Laboratory data

When Y2Ni17 (for Ni) is measured, the effective paramagnetic moment is 1.41 μB.

When Rh2MnIn (B2, per formula unit, one Mn, for Mn) is measured, the effective paramagnetic moment is 4.28 μB.